Experimental results

[experimental] GaAs (for Ga): vacancy migration energy = 2.1 eV
[experimental] MgO (for Mg): vacancy migration energy = 2 eV
[experimental] Au (Fm-3m, fcc): vacancy migration energy = 0.83 eV
[experimental] C (Fd-3m, diamond, neutral vacancy, pure diamond, for C): vacancy migration energy = 2.4 eV
[experimental] W: vacancy migration energy = 1.8 eV
[experimental] BaF2 (Fm-3m, fluorite, free vacancy, migration enthalpy, for F): vacancy migration energy = 0.57 eV
[experimental] MgO (for Mg): vacancy migration energy = 2.2 eV
[experimental] RbCl (less certain value, for Rb): vacancy migration energy = 0.54 eV